Laboratory data

Q: What heat of fusion has been measured for TiCl4 (monoclinic)?
A: 9.97 kJ/mol.

Task: give the experimental result for P (α-white).
Answer: heat of fusion 0.628 kJ/mol

Task: give the experimental result for ReF6 (cubic).
Answer: heat of fusion 4.635 kJ/mol

Task: give the experimental result for Cl2 (solid).
Answer: heat of fusion 6.82 kJ/mol

Q: What heat of fusion has been measured for SiO2 (quartz, metastable melting at 1700 K)?
A: 9.4 kJ/mol.

Task: give the experimental result for SeO2.
Answer: heat of fusion 29 kJ/mol

Task: give the experimental result for B2O3.
Answer: heat of fusion 24.09 kJ/mol

Task: give the experimental result for BaSO4.
Answer: heat of fusion 40.6 kJ/mol